Laboratory data

- RbBH4 (298 K): formation enthalpy (measured) -57 kcal/mol
- La(NO3)3(H2O)3 (298 K): formation enthalpy (measured) -520 kcal/mol